According to lab measurements, Er(IO3)3 (298 K) has a formation enthalpy of -330 kcal/mol.
According to lab measurements, MnS (amorphous, precipitated, 298 K) has a formation enthalpy of -51.1 kcal/mol.
In the laboratory, RbBr3 (298 K) shows a formation enthalpy of -100 kcal/mol.
According to lab measurements, AgF has a formation enthalpy of -46.7 kcal/mol.
According to lab measurements, GaBr3 (298 K) has a formation enthalpy of -92.4 kcal/mol.
According to lab measurements, KH (298 K) has a formation enthalpy of -15 kcal/mol.
According to lab measurements, Na3HP2O7(H2O) (298 K) has a formation enthalpy of -788.2 kcal/mol.
In the laboratory, (N2H5)2SO4 (298 K) shows a formation enthalpy of -229.2 kcal/mol.